{"formula": "La2CuO4 (sample-dependent, antiferromagnetic sample)", "source": "experimental", "Néel temperature [K]": 280}
{"formula": "Fe2PO5 (I41/amd, β, filled lipscombite structure)", "source": "experimental", "Néel temperature [K]": 408}
{"formula": "HoRh2Si2 (I4/mmm, ThCr2Si2 type, upper of two reported magnetic transitions)", "source": "experimental", "Néel temperature [K]": 27}
{"formula": "LaVO3 (coincides with structural transition)", "source": "experimental", "Néel temperature [K]": 140}